Experimental results

- Si3N4 (ceramic, commercial substrate, likely contains sintering aids, 298 K): thermal conductivity (measured) 85 W/(m K)